Experimental results

Q: What density has been measured for B4C (rhombohedral)?
A: 2.52 g/cm³.